Laboratory data

[experimental] AlPO4(H2O)2 (rhombic): density = 2.54 g/cm³